EuB6 (Pm-3m, CaB6 type) | measured | unit cell a = 4.18 Å
SrRuO3 (GdFeO3 type) | measured | unit cell a = 5.53 Å, b = 5.57 Å, c = 7.85 Å
CaCO3 (aragonite, Pmcn setting) | measured | unit cell a = 4.961 Å, b = 7.967 Å, c = 5.741 Å
Cs2HfCl6 (Fm-3m, K2PtCl6 type) | measured | unit cell a = 10.395 Å
RbBr (Fm-3m, NaCl structure, 298 K) | measured | unit cell a = 6.889 Å
Ca4MgAl4(PO4)6(OH)4(H2O)12 (montgomeryite) | measured | unit cell a = 10.004 Å, b = 24.083 Å, c = 6.235 Å
PdH0.61 (β, minimum hydrogen content of β-phase, 298 K) | measured | unit cell a = 4.025 Å
(NH4)3H(SO4)2 (letovicite, triclinic) | measured | unit cell a = 5.87 Å, b = 10.17 Å, c = 8.27 Å